Experimental results

According to lab measurements, Ta (polycrystal, bcc, recrystallized, 99.95 wt%) has a Vickers hardness of 90 kgf/mm². In the laboratory, Ti2ZrVNb shows a Vickers hardness of 350.4 kgf/mm². In the laboratory, Nb (298 K) shows a Vickers hardness of 64 kgf/mm². According to lab measurements, Au (annealed) has a Vickers hardness of 20 kgf/mm². According to lab measurements, VC (face-centred cubic, microhardness) has a Vickers hardness of 2800 kgf/mm². According to lab measurements, Ni0.795Fe0.18Mo0.025 has a Vickers hardness of 120 kgf/mm². According to lab measurements, ZnSe has a Vickers hardness of 92 kgf/mm². According to lab measurements, Au0.8Pt0.2 (single-phase solid solution) has a Vickers hardness of 100 kgf/mm². In the laboratory, Ag (film, soft electrodeposited plating) shows a Vickers hardness of 75 kgf/mm². According to lab measurements, Sc (polycrystal, approximate, evaluated value, 298 K) has a Vickers hardness of 85 kgf/mm². In the laboratory, Mo (bcc, annealed) shows a Vickers hardness of 230 kgf/mm². According to lab measurements, TaB2 has a Vickers hardness of 2000 kgf/mm². In the laboratory, B4C shows a Vickers hardness of 3920 kgf/mm². According to lab measurements, Mo0.8424Os0.1576 (411 K) has a Vickers hardness of 486 kgf/mm². According to lab measurements, Co10Cr20Fe30Ni40 has a Vickers hardness of 126.5 kgf/mm². According to lab measurements, ThN has a Vickers hardness of 600 kgf/mm².